Experimental results

## Cd (for Ag, in the basal plane, 473 to 583 K)
Experimental results
activation energy of diffusion: 105 kJ/mol

## Fe (γ (austenite), for Fe)
Experimental results
activation energy of diffusion: 284.2 kJ/mol

## Cu (polycrystal, for As, 1086 to 1348 K)
Experimental results
activation energy of diffusion: 176.4 kJ/mol

## Fe (Fm-3m, γ, for Fe)
Experimental results
activation energy of diffusion: 284.3 kJ/mol

## Fe (Im-3m, α (bcc), for C)
Experimental results
activation energy of diffusion: 87.6 kJ/mol

## Fe (Im-3m, α, bcc, ferromagnetic range, for Cu)
Experimental results
activation energy of diffusion: 244.4 kJ/mol

## Fe0.5463Ni0.4537 (polycrystal, for Cr, 1298 to 1548 K)
Experimental results
activation energy of diffusion: 281.2 kJ/mol

## PbS (for Cu, 673 to 1173 K)
Experimental results
activation energy of diffusion: 29.7 kJ/mol

## Ni (Fm-3m, fcc, for Ce, 1173 to 1273 K)
Experimental results
activation energy of diffusion: 254 kJ/mol

## CaMgSi2O6 (C2/c, diopside, nominally dry, for O)
Experimental results
activation energy of diffusion: 431 kJ/mol

## BeO (for Be, 1998 to 2273 K)
Experimental results
activation energy of diffusion: 151 kJ/mol

## Mo (polycrystal, for Nb, 1973 to 2373 K)
Experimental results
activation energy of diffusion: 379.3 kJ/mol

## InAs (for P, 920 to 1170 K)
Experimental results
activation energy of diffusion: 261 kJ/mol

## Nb (combined data from several sources, for O, 296 to 1823 K)
Experimental results
activation energy of diffusion: 109.65 kJ/mol

## Fe (Im-3m, ferrite (bcc), from data below 75 C only, for C)
Experimental results
activation energy of diffusion: 78.1 kJ/mol

## Ag (volume self-diffusion, for Ag)
Experimental results
activation energy of diffusion: 184 kJ/mol

## Li (polycrystal, for In, 348 to 443 K)
Experimental results
activation energy of diffusion: 66.44 kJ/mol

## Au (vacancy mechanism, for Ag)
Experimental results
activation energy of diffusion: 168 kJ/mol

## Be (for Ni, 1073 to 1523 K)
Experimental results
activation energy of diffusion: 243 kJ/mol

## Ta (interstitial O, Ta-0.081% O, for O, 410 K)
Experimental results
activation energy of diffusion: 104.6 kJ/mol

## Pb (fcc, self-diffusion, for Pb)
Experimental results
activation energy of diffusion: 108 kJ/mol

## Sb (rhombohedral, for Sb, in the basal plane)
Experimental results
activation energy of diffusion: 149 kJ/mol

## Fe (Im-3m, α, bcc, interstitial diffusion, for N)
Experimental results
activation energy of diffusion: 76 kJ/mol

## MgO (tracer, crushed grains, pO2 150 torr, for O, 1573 to 2023 K)
Experimental results
activation energy of diffusion: 261 kJ/mol